Reported measurements

[lab-measured] SrAl0.5YSi3.5O0.5N6.5 (hexagonal, Eu2+ doped): unit cell = a = 6.039 Å